Experimental results

[experimental] Cs (Im-3m, bcc, for Cs-Cs, 173 K): bond length = 5.3 Å